Measured properties

[lab-measured] Ho3Sc2Al3O12 (Ia-3d): unit cell = a = 12.324 Å
[lab-measured] Sr2AlTaO6 (ceramic, double-cell cubic perovskite): unit cell = a = 7.795 Å
[lab-measured] DyInAu2 (Fm-3m, Heusler type, cubic cell doubled relative to CsCl cell, 298 K): unit cell = a = 6.885 Å
[lab-measured] LiNiVO4 (Fd-3m, spinel): unit cell = a = 8.215 Å
[lab-measured] RbMgCl3 (P63/mmc, 6H): unit cell = a = 7.095 Å, c = 17.578 Å
[lab-measured] In(OH)SO4(H2O)2: unit cell = a = 6.06 Å, b = 7.89 Å, c = 12.66 Å
[lab-measured] SrTi(PO4)2 (298 K): unit cell = a = 16.462 Å, b = 5.172 Å, c = 8.119 Å
[lab-measured] BaCd(PO3)4: unit cell = a = 14.94 Å, b = 9.192 Å, c = 7.219 Å
[lab-measured] UAl4 (body-centered orthorhombic, composition UAl3.970, traces of eutectic): unit cell = a = 4.384 Å, b = 6.241 Å, c = 13.67 Å
[lab-measured] Mn2GeO4 (α, olivine type): unit cell = c = 6.28 Å
[lab-measured] FeO(OH) (goethite): unit cell = a = 4.62 Å, b = 9.95 Å, c = 3.01 Å
[lab-measured] MnSiO3 (rhodonite): unit cell = b = 12.2 Å, c = 6.7 Å